Q: What Young's modulus has been measured for SiC (ceramic, mirror substrate material)?
A: 455 GPa.

Q: What Young's modulus has been measured for Al2O3 (R-3c, ceramic, corundum, 99.9% purity)?
A: 380 GPa.

Q: What Young's modulus has been measured for Al2O3 (crystals grown from melt)?
A: 460 GPa.

Task: give the experimental result for Au (film, electroplated, 50 nm indentation depth).
Answer: Young's modulus 72 GPa

Q: What Young's modulus has been measured for SiC (ceramic, β)?
A: 400 GPa.

Q: What Young's modulus has been measured for Bi (rhombohedral)?
A: 33 GPa.

Task: give the experimental result for Ag (293 K).
Answer: Young's modulus 80 GPa

Q: What Young's modulus has been measured for NaCl (whisker, along its axis)?
A: 42 GPa.

Q: What Young's modulus has been measured for SiC (ceramic, alpha, sintered, nearly fully dense, B and C sintering aids, 298 K)?
A: 410 GPa.

Q: What Young's modulus has been measured for Ag (Fm-3m, fcc)?
A: 90 GPa.

Task: give the experimental result for Al (rounded engineering value).
Answer: Young's modulus 70 GPa

Q: What Young's modulus has been measured for Al2O3 (in the basal plane)?
A: 410 GPa.